[experimental] Gd (α, hcp, 298 K): unit cell = a = 3.636 Å, c = 5.782 Å